Reported measurements

As measured, Ni ((001) face) is found to have a work function of 5.22 eV.
As measured, Si is found to have a work function of 4.7 eV.
As measured, EuB6 is found to have a work function of 4.9 eV.
Mo (Im-3m, polycrystal, bcc) was studied experimentally, and its work function equals 4.3 eV.